Experimental results

compound, source, defect level above the valence band [meV]
"GaN (acceptor, approximate, from donor-acceptor pair emission, for Be)", measured, 100
"GaP (acceptor on P site, low concentration, for C)", measured, 54
"ZnO (film, acceptor, activation energy in compensated p-type film, for N)", measured, 100
"Ge (acceptor, assignment to Cu-H not definitive, for Cu-H complex)", measured, 80
"ZnO (acceptor, approximate, for Au)", measured, 450
"GaAs (acceptor, 1S ground state, for C)", measured, 26
"La2CuO4 (acceptor, lightly Sr-doped, for Sr)", measured, 19
"GaP (deep acceptor, Cr3+ (d3), for Cr)", measured, 1125
"GaAs (shallow acceptor, for Cd)", measured, 35
"SiC (F-43m, 3C, acceptor, approximate, for Al)", measured, 260
"Ge (acceptor, ground state, for B)", measured, 10.47
"Ge (acceptor, for divacancy-hydrogen complex (V2H))", measured, 72
"Ge (acceptor, ionization energy, for Al)", measured, 11.15
"GaSb (double acceptor, one of two levels, for Ga antisite (Ga on Sb site))", measured, 33
"ZnSe (film, shallow acceptor, approximate value, for N)", measured, 111
"CdS (acceptor, substitutional, for Li)", measured, 165
"GaN (acceptor, for Ca)", measured, 169
"SiC (P63mc, 6H, acceptor, k1 site, for Al)", measured, 245
"SiC (P63mc, film, 4H, acceptor, shallowest level, extrapolated to zero doping, for Al)", measured, 220
"Si (acceptor, for In)", measured, 155.4
"CdTe (acceptor, A center, for Cd vacancy-F_Te complex)", measured, 116
"Ge (acceptor, substitutional, for Cu)", measured, 43
"GaP (acceptor on P site, low concentration, for Ge)", measured, 265
"GaN (film, acceptor, approximate activation energy, annealed at 800 C, for Mg)", measured, 140
"Al0.7Ga0.3N (film, acceptor, thermal activation energy, approximate, for Mg)", measured, 400
"GaN (film, acceptor, In-Mg codoped, fitted to hole concentration, for Mg)", measured, 160
"GaAs (shallow acceptor, for C, 5 K)", measured, 26
"SiC (P63mc, 6H, shallow acceptor, for B)", measured, 350
"ZnSe (acceptor, Na-implanted, for Na)", measured, 110
"InSb (acceptor, for Fe, 10 to 200 K)", measured, 13
"GaAs (acceptor, approximate value, low concentration, for Si)", measured, 30
"Ge (acceptor, ground state, for Al)", measured, 11.14